Experimental results

According to lab measurements, LuBO3 (R-3c, calcite, 298 K) has a unit cell of a = 4.91 Å, c = 16.21 Å.

According to lab measurements, In2Te3 (F-43m, zincblende, defect structure) has a unit cell of a = 6.158 Å.

According to lab measurements, TiPd2 (orthorhombically distorted MoSi2 type) has a unit cell of a = 3.41 Å, b = 3.07 Å, c = 8.56 Å.

According to lab measurements, URh2Ge2 (P4/mmm) has a unit cell of a = 4.155 Å, c = 9.771 Å.

According to lab measurements, GdCo3Cu2 has a unit cell of a = 5 Å, c = 4.02 Å.

According to lab measurements, Rb1.57Mn0.95Sn2.05S6 (trigonal) has a unit cell of a = 3.683 Å, c = 25.934 Å.

In the laboratory, SmCoO3 (perovskite, cubic or pseudocubic cell) shows a unit cell of a = 3.75 Å.

In the laboratory, Zn3In2S6 (hexagonal) shows a unit cell of c = 18.7 Å.

According to lab measurements, Mg3P2 (Ia-3, D5_3) has a unit cell of a = 12.01 Å.

According to lab measurements, EuO(OH) (monoclinic) has a unit cell of a = 6.1 Å, b = 3.73 Å, c = 4.34 Å.

In the laboratory, La2SnS5 (orthorhombic) shows a unit cell of b = 7.915 Å.

In the laboratory, Fe (Fm-3m, γ, fcc) shows a unit cell of a = 3.66 Å.

According to lab measurements, Ca(IO3)2(H2O) (brüggenite) has a unit cell of a = 8.505 Å, b = 10 Å, c = 7.498 Å.

In the laboratory, MnNd3AlS7 (P63) shows a unit cell of a = 9.923 Å, c = 6.07 Å.

According to lab measurements, Ho2Ni3B6 (298 K) has a unit cell of b = 8.639 Å.

According to lab measurements, GdScO3 (film, epitaxial film, a and b not distinguished) has a unit cell of a = 5.7 Å, b = 5.7 Å.

According to lab measurements, PmF3 (P63/mmc, Z=2 subcell, 290 K) has a unit cell of a = 4.024 Å.

According to lab measurements, PbO (P4/nmm, litharge (tetragonal, B10)) has a unit cell of a = 3.973 Å, c = 5.019 Å.

According to lab measurements, KCaF3 (GdFeO3 type) has a unit cell of a = 6.164 Å, b = 6.209 Å, c = 8.757 Å.

In the laboratory, Th4(PO4)4P2O7 (powder, β, listed for above 950 C) shows a unit cell of a = 12.865 Å, b = 10.437 Å, c = 7.068 Å.

In the laboratory, Sc (P63/mmc, hcp, along a) shows a unit cell of a = 3.309 Å.

In the laboratory, Cr5Si3 (P63/mcm, Mn5Si3 type, stabilised by about 1 wt% carbon impurity) shows a unit cell of a = 6.993 Å, c = 4.725 Å.

In the laboratory, Al(UO2)3O(PO4)2(OH)(H2O)7 (upalite, monoclinic) shows a unit cell of a = 13.704 Å, b = 16.82 Å, c = 9.332 Å.

According to lab measurements, Ti5Sn3 has a unit cell of a = 8.049 Å, c = 5.454 Å.

According to lab measurements, Mg12Nd (I4/mmm, β, tetragonal, precipitate in Mg alloy) has a unit cell of a = 10.3 Å, c = 5.9 Å.

According to lab measurements, BaFe12O19 (hexagonal, 298 K) has a unit cell of a = 5.89 Å.

According to lab measurements, CsTi2Cl7 (II, P112_1/m setting, unique axis c, gamma 91.5 deg) has a unit cell of a = 7.28 Å, b = 6.354 Å, c = 11.63 Å.

According to lab measurements, NaNO2 (435 K) has a unit cell of a = 3.65 Å, b = 5.65 Å, c = 5.36 Å.

According to lab measurements, SiC (3C) has a unit cell of a = 4.357 Å.

According to lab measurements, V3O5 (monoclinic P21/c, 298 K) has a unit cell of a = 9.85 Å, b = 5.042 Å, c = 6.991 Å.

In the laboratory, CeCdIn (P63/mmc, CaIn2 type) shows a unit cell of a = 4.943 Å, c = 7.809 Å.

According to lab measurements, Mg2BeAl2Si6O18 (polycrystal, cordierite, hexagonal cell, crystallised from glass at 1000 C, 2 h, 298 K) has a unit cell of a = 9.609 Å, c = 9.276 Å.